Experiment gives Hg (solid, from specific heat between 1/3 and 2/3 of theta, calorimetric) a Debye temperature of 96 K.
Experiment gives CdIn2S4 (effective value from heat capacity at this temperature, calorimetric, 200 K) a Debye temperature of 480 K.
Experiments find that Mg (from specific heat at T near half the Debye temperature, calorimetric) has a Debye temperature of 330 K.
Experiment gives AlSb (F-43m, sphalerite, from Cv at this temperature, calorimetric, 150 K) a Debye temperature of 396 K.
Experiment gives Nb3Ge (amorphous, approximate value) a Debye temperature of 220 K.
Experiments find that As2O5 (determined at T about half the Debye temperature, calorimetric) has a Debye temperature of 240 K.
Experiment gives Mg1.8Fe0.2SiO4 (olivine, elastic, 700 K) a Debye temperature of 706 K.
Experiment gives Eu (low-temperature limit) a Debye temperature of 118 K.
Experiments find that Cu (from elastic constants extrapolated to 0 K, elastic) has a Debye temperature of 340 K.
Experiments find that Na (from electrical resistivity, resistivity) has a Debye temperature of 202 K.
Experiments find that CaF2 (at T about half the Debye temperature, calorimetric) has a Debye temperature of 470 K.
Experiments find that Cu (high-temperature value, T > theta/5, calorimetric) has a Debye temperature of 320 K.
Experiments find that Cu2O (cubic, from Hill average of single-crystal elastic constants, elastic, 293 K) has a Debye temperature of 187.8 K.
Experiments find that KI (limit as T approaches 0 K) has a Debye temperature of 132 K.
Experiments find that Ag (from measured elastic constants, elastic) has a Debye temperature of 226.4 K.
Experiments find that Al (from heat capacity near T = half theta, calorimetric) has a Debye temperature of 385 K.